Experimental results

Si (maximum, for Au) by measurement -> solid solubility 1e+17 per cm³
Si (maximum, for Co) by measurement -> solid solubility 2e+16 per cm³
Si (for Ga, 1273 K) by measurement -> solid solubility 1.58e+19 per cm³
Si (for Co, 1473 K) by measurement -> solid solubility 1e+16 per cm³
GaP (for N, 1743 K) by measurement -> solid solubility 4e+17 per cm³
Si (Si doped with 9e19 B per cm3, equilibrium with liquid phase, for Au, 1273 K) by measurement -> solid solubility 3.1e+16 per cm³
Si (for S, 1473 K) by measurement -> solid solubility 2.5e+17 per cm³
Si (equilibrium solubility limit, for Sb) by measurement -> solid solubility 7e+19 per cm³
Si (maximum, for Co) by measurement -> solid solubility 2.4e+16 per cm³
Si (equilibrium, for Sb, 1373 K) by measurement -> solid solubility 4.5e+19 per cm³
Si (total concentration, approximately constant over range, for P, 1273 to 1473 K) by measurement -> solid solubility 1e+21 per cm³
SiC (solubility limit, for Ga) by measurement -> solid solubility 1.8e+19 per cm³
Si (for Li, 1573 K) by measurement -> solid solubility 5e+19 per cm³
Si (for Zn) by measurement -> solid solubility 6e+16 per cm³
GaAs (for Ag, 1073 K) by measurement -> solid solubility 3e+16 per cm³
Si (at the melting point of Si, typical value, for O) by measurement -> solid solubility 1e+18 per cm³